Measured properties

compound & method & piezoelectric coefficient e31 [C/m²] \\
\hline
(Pb0.85Nd0.10)(Ti0.99Mn0.01)O3 (ceramic, poled, 298 K) & experiment & 1.8 \\
AlN & experiment & -0.58 \\
BaTiO3 & experiment & -3.88 \\
BaTiO3 (ceramic, poled, sample II, 298 K) & experiment & -4.35 \\
BiFeO3 (film, effective thin-film coefficient e31,f, (100) epitaxial film deposited at 600 C) & experiment & -4.3 \\
CdS & experiment & -0.24 \\
PbZr0.5Ti0.5O3 (film, tetragonal perovskite, effective thin-film e31,f, corrected, polycrystalline (111)-preferred film on Si) & experiment & -7.6 \\
Pb(Mg0.3333Nb0.6667)0.67Ti0.33O3 (small signal, poled) & experiment & -3.39 \\
PbZr0.53Ti0.47O3 (film, effective thin-film e31,f, single-crystal film on MgO) & experiment & -6.2 \\
LiNbO3 & experiment & 0.332 \\
CdSe (298 K) & experiment & -0.16 \\
ZnO (hexagonal, class 6mm) & experiment & -0.573 \\
ZnO (P63mc, wurtzite) & experiment & -0.36 \\
Ba0.917Ca0.083TiO3 (ceramic, poled, transversely isotropic) & experiment & -3.1 \\
Sr0.5Ba0.5Nb2O6 (tetragonal (4mm)) & experiment & -1.89 \\
ZnS (hexagonal 6mm) & experiment & -0.014 \\